Laboratory data

Al2O3 (at 2200 nm, sapphire) | lab-measured | refractive index 1.7
NaMgF3 (Pnma, at 589 nm, neighborite, mean index) | lab-measured | refractive index 1.4
NaB5O8(H2O)5 (C2/c, at 589 nm, sborgite, least principal value) | lab-measured | refractive index 1.4
TiO2 (at 532 nm) | lab-measured | refractive index 3